Laboratory data

According to lab measurements, BeO (ceramic, hot pressed, bulk density 2.97 g/cm3, 311 K) has a thermal conductivity of 216 W/(m K).
According to lab measurements, Al (0.3% impurities, 293 K) has a thermal conductivity of 228 W/(m K).
In the laboratory, SiO2 (in the basal plane, 300 K) shows a thermal conductivity of 6.2 W/(m K).
In the laboratory, LuVO4 (I41/amd, zircon type, along a) shows a thermal conductivity of 8 W/(m K).